iron carbide (Fe3C)
Band-gap energy: 0 eV

LiC12
Band-gap energy: 0 eV